Ag2GeO3 ($E_g$ = 1.8 eV) is a semiconductor.

The valence and conduction bands of GeSe are separated by approximately 1.16 eV.